{"formula": "CuGa5S4Se4 (film, sphalerite cell, spray-pyrolysed)", "source": "measured", "unit cell": "a = 5.58 Å"}
{"formula": "NdHg (Pm-3m, B2)", "source": "measured", "unit cell": "a = 3.772 Å"}
{"formula": "K5(UO2)2F9 (monoclinic)", "source": "measured", "unit cell": "a = 19.79 Å, b = 6.13 Å, c = 11.59 Å"}
{"formula": "Li6BeZrF12 (I41/amd, tetragonal)", "source": "measured", "unit cell": "a = 6.57 Å, c = 18.62 Å"}